Values from experiment

| formula | breakdown field [MV/cm], measured |
|---|---|
| Si (300 K) | 0.2 |
| SiC (3C, doping 1e17 cm-3) | 1.8 |
| Bi0.25Sr0.75Fe0.25Ti0.75O3 (film, PLD film) | 4.46 |
| AlN (ceramic, substrate ceramic) | 0.14 |
| SiC (F-43m, 3C) | 2.12 |